Values from experiment

When Zr3Au (Pm-3n, A15, for Zr-Zr) is measured, the bond length is 2.74 Å. Researchers measured Bi2S3 (Pnma, bismuthinite, shortest, for Bi-S) and found that its bond length is 2.56 Å. Researchers measured V3Ge (Pm-3n, A15, for V-V) and found that its bond length is 2.39 Å. Researchers measured Ga2Te3 (defect ZnS type, for Ga-Te) and found that its bond length is 2.549 Å. When PtSb (P63/mmc, NiAs type, for Pt-Pt) is measured, the bond length is 2.72 Å. When Ca2Si5N8 (Cc, shortest Ca(2)-N bond, Ca(2)-N(7), for Ca-N) is measured, the bond length is 2.397 Å. When H2O (ice III, average hydrogen-bond length, for O-O, 110 K) is measured, the bond length is 2.78 Å. When H2O (ice, nearest oxygen-oxygen distance, for O-O) is measured, the bond length is 2.76 Å. Researchers measured SbSBr (for Sb-Br) and found that its bond length is 2.94 Å. When BaSe (for Ba-Se) is measured, the bond length is 3.302 Å. When Rb (bcc, for Rb-Rb, 92 K) is measured, the bond length is 4.87 Å. Researchers measured LaMnO3 (orthorhombically distorted perovskite, shortest of three Jahn-Teller-split distances, for Mn-O) and found that its bond length is 1.91 Å. Researchers measured SbF3 (short bonds in crystal structure, for Sb-F) and found that its bond length is 1.92 Å. Researchers measured K2SnCl4(H2O) (average of the three bonds in the pyramidal Sn(II) site, for Sn-Cl) and found that its bond length is 2.57 Å. When Hg0.85S0.15Ba2CuO4.3 (P4/mmm, powder, Hg-1201 type, nominal x=0.15, as prepared, extra interstitial oxygen not counted in formula, for Hg-O) is measured, the bond length is 2.001 Å. When K2CuF4 (shortest equatorial bonds of elongated CuF6 octahedron, for Cu-F) is measured, the bond length is 1.92 Å. When Cr(NH3)6Ni(H2O)6Cl5(NH4Cl)0.5 (Fd-3, for Cr-N) is measured, the bond length is 2.071 Å. When ZrCl (rhombohedral, between the two metal layers of a slab, for Zr-Zr) is measured, the bond length is 3.09 Å. Researchers measured Fe2O3 (γ (maghemite, defect spinel), tetrahedral site, for Fe-O) and found that its bond length is 1.86 Å. When Cr2O3 (eskolaite, average metal-oxygen distance, for Cr-O) is measured, the bond length is 2 Å. Researchers measured CdTe (F-43m, sphalerite, for Cd-Te) and found that its bond length is 2.83 Å. When P4N4Cl8 (P42/n, K form, tetragonal, metastable cyclic tetramer, molecular crystal, for P-N) is measured, the bond length is 1.57 Å. Researchers measured TiO2 (Pbca, brookite, Ti-O(Ia) bond, for Ti-O, 898 K) and found that its bond length is 1.991 Å. Researchers measured Ca1.83Si8.34Al3.66N16 (α'-sialon, average, mixed Si/Al site, for (Si,Al)-N) and found that its bond length is 1.79 Å. Researchers measured Mn3Si2Te6 (P-31c, for Si-Te) and found that its bond length is 2.501 Å. Researchers measured Ho7NiI12 (R-3, shorter of two cluster distances, for Ho-Ho) and found that its bond length is 3.7044 Å. Researchers measured ThP (Fm-3m, NaCl type (B1), for Th-P) and found that its bond length is 2.914 Å. Researchers measured Zn (P63/mmc, hexagonal, shorter of two neighbour distances, for Zn-Zn) and found that its bond length is 2.65 Å. When KSb (shorter of two bonds in zig-zag Sb chain, for Sb-Sb) is measured, the bond length is 2.83 Å. Researchers measured (NH4)2CuCl4 (Cmce, shorter in-plane Cu-Cl distance, for Cu-Cl) and found that its bond length is 2.3 Å. When SrBr2 (distorted CaF2 type, for Sr-Br) is measured, the bond length is 3.17 Å. When Al2O3 (corundum, average distance, for Al-O) is measured, the bond length is 1.91 Å.